Reported measurements

compound & method & formation enthalpy [kJ/mol] \\
\hline
CdSiP2 & experiment & -108.8 \\